{"formula": "Nb0.755Sn0.245 (300 K)", "source": "lab-measured", "density [g/cm³]": 8.8}
{"formula": "Pt(NH3)2Cl2 (cis)", "source": "lab-measured", "density [g/cm³]": 3.7}